Experimental results

LaMnO3 (A-type antiferromagnetic order) | measured | Néel temperature 141 K
NiNb3S6 | measured | Néel temperature 90 K
Cr0.5Ag0.5PS3 (3D ordering, susceptibility maximum) | measured | Néel temperature 7 K
NdB6 | measured | Néel temperature 7.5 K
U(Co0.25Ni0.75)2Ge2 (P4/nmm, CaBe2Ge2 type) | measured | Néel temperature 51 K
TmFeO3 (perovskite, Fe sublattice ordering, slightly canted) | measured | Néel temperature 631 K
GdFeAsO (ZrCuSiAs type, Fe spin-density-wave ordering) | measured | Néel temperature 133 K
MnBr2(H2O)4 (powder, zero field) | measured | Néel temperature 2.13 K